Laboratory data

- IrMo3 (Pm-3n, A15): superconducting temperature (lab-measured) 9.6 K
- TaC0.987 (Fm-3m, NaCl type): superconducting temperature (lab-measured) 9.7 K
- Th (Fm-3m, fcc (α-Th)): superconducting temperature (lab-measured) 1.39 K
- PuRhGa5 (P4/mmm, HoCoGa5 type): superconducting temperature (lab-measured) 9 K
- YBa2Cu3O6.6 (approximate, sample with better chain oxygen ordering): superconducting temperature (lab-measured) 63 K
- NbC0.89 (before implantation, approximate): superconducting temperature (lab-measured) 4 K
- KBi2 (Fd-3m, MgCu2 type): superconducting temperature (lab-measured) 3.58 K
- Nb0.9934Sn0.0066 (Nb-base solid solution): superconducting temperature (lab-measured) 8.8 K
- Rb3C60 (powder, onset): superconducting temperature (lab-measured) 27 K
- CHf0.6Nb0.4: superconducting temperature (lab-measured) 4.5 K
- SrPd2Ge2 (I4/mmm, polycrystal, ThCr2Si2 type, onset): superconducting temperature (lab-measured) 3 K
- Sc5Rh4Si10 (P4/mbm, Sc5Co4Si10 type): superconducting temperature (lab-measured) 8.5 K
- Eu0.012La0.988: superconducting temperature (lab-measured) 0.2 K
- Zn (pure crystalline metal): superconducting temperature (lab-measured) 0.85 K
- Ag3Sn: superconducting temperature (lab-measured) 1.36 K
- YBa2Cu3O7 (film, approximate, c-axis-oriented MOCVD film, oxygen slightly deficient (7-delta)): superconducting temperature (lab-measured) 90 K
- PdTh2: superconducting temperature (lab-measured) 0.85 K
- NaAlSi (P4/nmm, anti-PbFCl type): superconducting temperature (lab-measured) 6.9 K
- Ba2Ca3Cu4O10: superconducting temperature (lab-measured) 105 K
- Ge2La (distorted orthorhombic): superconducting temperature (lab-measured) 2.2 K
- V3Os (Pm-3n, A15): superconducting temperature (lab-measured) 5.7 K
- Tl2Ba2CuO6 (I4/mmm, highest Tc, O6+delta): superconducting temperature (lab-measured) 92 K
- RuSr2GdCu2O8 (ceramic, Ru1212, onset, as-prepared): superconducting temperature (lab-measured) 43 K
- Ba0.89Ir4P12 (Im-3, filled skutterudite, synthesised under high pressure): superconducting temperature (lab-measured) 5.6 K